{"formula": "AgGaGeS4 (orthorhombic)", "source": "experimental", "unit cell": "b = 22.93 Å"}
{"formula": "IrSb2 (monoclinic)", "source": "experimental", "unit cell": "a = 6.6 Å, b = 6.5 Å, c = 6.7 Å"}
{"formula": "Ce(Co0.5Rh0.5)2", "source": "experimental", "unit cell": "a = 7.35 Å"}
{"formula": "MgCa4Al4(PO4)6(OH)4(H2O)12 (montgomeryite, monoclinic)", "source": "experimental", "unit cell": "c = 6.24 Å"}
{"formula": "Mn (β, metastable, retained by quenching, 298 K)", "source": "experimental", "unit cell": "a = 6.3 Å"}
{"formula": "Ca4Al8Si8O32(H2O)18 (gismondine)", "source": "experimental", "unit cell": "a = 10.02 Å, b = 10.62 Å, c = 9.84 Å"}
{"formula": "YH2.02 (δ, in two-phase Zr-Y hydride; H content from lattice parameter, 298 K)", "source": "experimental", "unit cell": "a = 5.21 Å"}
{"formula": "SrNb8O14", "source": "experimental", "unit cell": "a = 9.26 Å, b = 10.3 Å, c = 5.95 Å"}
{"formula": "CuInSe2 (F-43m, zincblende (high-temperature))", "source": "experimental", "unit cell": "a = 5.8 Å"}
{"formula": "LaGaO3 (orthorhombic perovskite, Pbnm setting)", "source": "experimental", "unit cell": "a = 5.52 Å, b = 5.49 Å, c = 7.77 Å"}
{"formula": "PdSb (P63/mmc, NiAs type, composition may deviate from nominal)", "source": "experimental", "unit cell": "a = 4.07 Å, c = 5.58 Å"}
{"formula": "SrAl2O4 (hexagonal, 1073 K)", "source": "experimental", "unit cell": "a = 8.93 Å, c = 8.5 Å"}
{"formula": "HBO2 (α, orthorhombic, 298 K)", "source": "experimental", "unit cell": "a = 9.69 Å, b = 6.26 Å, c = 8.05 Å"}
{"formula": "Nb3In (annealed)", "source": "experimental", "unit cell": "a = 5.3 Å"}
{"formula": "PtBi2 (Pa-3, pyrite)", "source": "experimental", "unit cell": "a = 6.7 Å"}
{"formula": "(SbS)1.195NbS2 (powder, misfit layer, monolayer (Q,H), H (NbS2) subcell of misfit structure)", "source": "experimental", "unit cell": "a = 3.32 Å, b = 5.7 Å, c = 11.41 Å"}
{"formula": "Ag0.81Nd3SiS7 (hexagonal)", "source": "experimental", "unit cell": "a = 10.19 Å, c = 5.7 Å"}
{"formula": "Lu2Ni2Ga (Mo2NiB2 type)", "source": "experimental", "unit cell": "a = 5.25 Å, b = 8.09 Å, c = 4.12 Å"}
{"formula": "Na6CO3(SO4)2 (burkeite)", "source": "experimental", "unit cell": "a = 21.15 Å, b = 27.63 Å, c = 5.16 Å"}
{"formula": "Ru0.947Rh0.053 (uncorrected for refraction, 298 K)", "source": "experimental", "unit cell": "a = 2.71 Å, c = 4.28 Å"}
{"formula": "Cs3CoCl5 (tetragonal)", "source": "experimental", "unit cell": "a = 9.22 Å, c = 14.55 Å"}
{"formula": "MoC0.50 (α-Mo2C, orthorhombic)", "source": "experimental", "unit cell": "a = 4.73 Å, b = 6.03 Å, c = 5.21 Å"}
{"formula": "Al6Si2O13 (mullite)", "source": "experimental", "unit cell": "b = 7.69 Å"}
{"formula": "Ho0.01Gd0.98Lu0.01 (powder, hexagonal, 298 K)", "source": "experimental", "unit cell": "a = 3.63 Å, c = 5.76 Å"}
{"formula": "Sr14Si61Al13O7N99 (s ≈ 7, Eu2+-doped)", "source": "experimental", "unit cell": "a = 67.79 Å, b = 9.04 Å, c = 7.47 Å"}
{"formula": "CdP2 (tetragonal)", "source": "experimental", "unit cell": "a = 5.29 Å, c = 19.74 Å"}
{"formula": "(LiFeO2)Fe2Se2", "source": "experimental", "unit cell": "a = 3.79 Å, c = 9.29 Å"}
{"formula": "Ni5Cd21 (D8_1-3)", "source": "experimental", "unit cell": "a = 9.76 Å"}
{"formula": "BaCoO2.60 (P63/mmc, 12H)", "source": "experimental", "unit cell": "c = 28.55 Å"}
{"formula": "CePO4 (monazite)", "source": "experimental", "unit cell": "a = 6.76 Å, b = 6.97 Å, c = 6.46 Å"}
{"formula": "FeOCl (FeOCl type)", "source": "experimental", "unit cell": "a = 3.75 Å"}
{"formula": "MgS (Fm-3m, NaCl, 298 K)", "source": "experimental", "unit cell": "a = 5.19 Å"}